Values from experiment

composition	band gap (lab-measured) [eV]
GeS (B16)	1.77
GaS (indirect)	2.5
AlP (indirect, 298 K)	2.4
Cu2ZnSnSe4 (film, approximate literature consensus, reported values scatter)	1.0